Values from experiment

- ZnSe (298 K): elastic constant C12 (measured) 49.8 GPa
- MgO (300 K): elastic constant C12 (measured) 96.4 GPa
- ZnSe (298 K): elastic constant C12 (measured) 50.6 GPa
- SiO2 (P42/mnm, stishovite (rutile structure), 298 K): elastic constant C12 (measured) 211 GPa
- KCl (adiabatic, 300 K): elastic constant C12 (measured) 6.6 GPa
- BaF2 (Fm-3m, CaF2 type, 298 K): elastic constant C12 (measured) 40 GPa
- GaN (P63mc, film, wurtzite, 298 K): elastic constant C12 (measured) 135 GPa
- Sn (gray tin): elastic constant C12 (measured) 29.3 GPa
- Na0.91Ca0.09Al1.09Si2.91O8 (plagioclase): elastic constant C12 (measured) 36.3 GPa
- La2CuO4 (298 K): elastic constant C12 (measured) 90.4 GPa
- MgSiO3 (perovskite): elastic constant C12 (measured) 125 GPa
- Hg (R-3m, α-Hg, 83 K): elastic constant C12 (measured) 28.9 GPa
- KCl (295 K): elastic constant C12 (measured) 6.98 GPa
- Mg (P63/mmc, hcp, 80 K): elastic constant C12 (measured) 25.91 GPa
- Ag0.984Al0.016 (294 K): elastic constant C12 (measured) 98.3 GPa
- CaWO4 (tetragonal, 298 K): elastic constant C12 (measured) 62.6 GPa
- K (Im-3m, bcc, 4.2 K): elastic constant C12 (measured) 3.41 GPa
- Si (diamond): elastic constant C12 (measured) 65 GPa
- Ca: elastic constant C12 (measured) 16 GPa
- MgSiO3 (orthorhombic perovskite, orthorhombic axes, Pbnm setting, 298 K): elastic constant C12 (measured) 117 GPa
- Zr (P63/mmc, alpha, hcp, adiabatic, 292.85 K): elastic constant C12 (measured) 72.5 GPa
- LiGaO2 (orthorhombic, point group mm2): elastic constant C12 (measured) 14 GPa
- Mg (P63/mmc, hcp, adiabatic, 298 K): elastic constant C12 (measured) 25.9 GPa
- H2O (hexagonal ice, 268 K): elastic constant C12 (measured) 7.07 GPa